compound, source, diffusion prefactor D0 [cm²/s]
"GaAs (Be concentration about 1e19 cm-3, for Be)", experimental, 2e-05
"Ag (for Al, 873 to 1223 K)", experimental, 0.13
"Fe (for Pt, 1233 to 1533 K)", experimental, 2.7
InAs (for Au), experimental, 0.0058
"Nb0.98U0.02 (interdiffusion, for Nb-U, 1773 to 1923 K)", experimental, 2.8e+07
"W (bcc, for C)", experimental, 0.0092
"KAlSi3O8 (orthoclase, for O)", experimental, 4.5e-08
"ZnS (for S, 873 to 1073 K)", experimental, 21600
"Fe (for Nb, 1210 to 1604 K)", experimental, 0.83
"Fe (Im-3m, α, α phase stabilised by 0.5-5% As, for As, 1223 to 1653 K)", experimental, 4.3
"Ca5(PO4)3F (fluorapatite, low-temperature term of two-term fit, for Ca, in the basal plane, 1000 to 1800 K)", experimental, 7.92e-08
"UO2 (polycrystal, for O, 1053 to 1523 K)", experimental, 0.26
"Zr0.961Sn0.039 (β, 5.0 wt% Sn, N solid solution range, for N, 1373 to 1763 K)", experimental, 0.011
"W (for N, 1673 to 2503 K)", experimental, 5.4
"Mg2SiO4 (MgO buffered, for Mg, along [001], 1373 to 1623 K)", experimental, 4580
"Fe (Im-3m, ferrite (bcc), from data below 75 C only, for C)", experimental, 0.00167
"Mg (for Sb, along c, 781 to 896 K)", experimental, 2.57
"Si (intrinsic, neutral vacancy term, for Si)", experimental, 0.015
"Ni0.792Fe0.208 (for Ni, 1087 to 1473 K)", experimental, 0.00719
"Fe (γ, dilute solution, for Ni, 1223 to 1673 K)", experimental, 0.016
"Ge (for Na, 973 to 1123 K)", experimental, 0.395
"U (γ, chemical diffusion, for H, 1073 to 1243 K)", experimental, 0.0015
"Ni (chemical diffusion, 0 to <1 at% Si, for Si, 1373 to 1473 K)", experimental, 1.5
"Sn (for Hg, along [110], 450 to 500 K)", experimental, 30
"Cu (polycrystal, for V, 953 to 1343 K)", experimental, 2.48
"NaAlSi3O8 (self-diffusion, for Na, 873 to 1213 K)", experimental, 0.0005
"Nb (tritium, for T)", experimental, 0.00045
"Ca (Im-3m, bcc, for Fe, 773 to 1073 K)", experimental, 3.2e-05
NiAl2O4 (for Cr), experimental, 0.00117
"Fe0.644Cr0.356 (polycrystal, for S, 1123 to 1473 K)", experimental, 0.0618
"Fe0.999988Pb0.000012 (for Fe, 1023 to 1163 K)", experimental, 34.2
"ZnS (P63mc, powder, wurtzite, reagent grade powder, 0.11 atm Zn vapor; crushed crystals differed markedly, for Zn, 993 to 1233 K)", experimental, 4.5